TlMo₆Se₈
Bandgap: 0 eV

thallium pentasulfide (Tl₂S₅)
Bandgap: 1.5 eV

AgTlSe₂
Bandgap: 0.72 eV

thallium monoiodide
Bandgap: 2.8 eV